Measured properties

[lab-measured] Si (298 K): standard entropy = 18 J/(mol K)
[lab-measured] SrS: standard entropy = 68 J/(mol K)
[lab-measured] Fe3O4 (cubic): standard entropy = 146 J/(mol K)
[lab-measured] Sr (alpha, 298.15 K): standard entropy = 56 J/(mol K)
[lab-measured] CdSiO3: standard entropy = 96 J/(mol K)
[lab-measured] Sb: standard entropy = 45 J/(mol K)
[lab-measured] GeO2 (tetragonal, 298 K): standard entropy = 40 J/(mol K)
[lab-measured] V (Im-3m, bcc, 298 K): standard entropy = 29 J/(mol K)